Researchers measured CsMnI3 (at 0 K, for Mn) and found that its ordered moment is 3.7 μB.

When Fe3Al (Fm-3m, DO3, Fe_I site (4 Fe and 4 Al neighbours), spin moment, approximate, for Fe, 298 K) is measured, the ordered moment is 1.64 μB.